Experimental results

When Sr (P63/mmc, β, hcp, high-temperature phase, stable above 486 K) is measured, the unit cell is a = 4.28 Å, c = 7.05 Å.